{"formula": "RbCl (259 K)", "source": "measured", "bulk modulus [GPa]": 16.6}
{"formula": "ZrSiO4 (zircon (metamict), metamict, radiation-damaged; adiabatic, Hill average, 298 K)", "source": "measured", "bulk modulus [GPa]": 165.47}